[measured] MnBr2 (CdI2 type): Néel temperature = 2.2 K